Measured properties

Mn3Zn0.96N (polycrystal, antiperovskite, M_PTE phase, Mn I site, for Mn, 80 K) by measurement -> ordered moment 2.433 μB
FeCo (Pm-3m, for Co) by measurement -> ordered moment 1.9 μB